Experimental results

| formula | unit cell, experimental |
|---|---|
| Tb3Co4Ge13 (Pm-3n, Y3Co4Ge13 type) | a = 8.779 Å |
| Ag2HgSnSe4 (orthorhombic) | b = 7.34 Å |
| SbI3 (R-3, DO5) | a = 7.5 Å, c = 20.93 Å |
| Al1.66N0.34O1.98 (γ, 34 mol% AlN) | a = 7.953 Å |
| CePd2P2 (I4/mmm, powder, ThCr2Si2 type) | a = 4.156 Å, c = 9.887 Å |
| Rb3MoO3F3 (III, tetragonal, (NH4)3FeF6-type, 298 K) | a = 31.74 Å, c = 45.27 Å |
| Si (Fd-3m, diamond cubic, in vacuum, 298 K) | a = 5.431 Å |
| Ca4MgAl4(PO4)6(OH)4(H2O)12 (montgomeryite) | a = 10.004 Å, b = 24.083 Å, c = 6.235 Å |
| ZrBr (R-3m, ZrCl type) | a = 3.507 Å |
| Li0.5ZnMn1.5O4 (Fd-3m, powder, spinel, nominal composition) | a = 8.268 Å |
| Li3.45Si0.45P0.55S4 (P42/nmc, powder, LGPS-type, 298 K) | a = 8.67 Å, c = 12.536 Å |
| Si3N4 (hexagonal, 300 K) | c = 2.908 Å |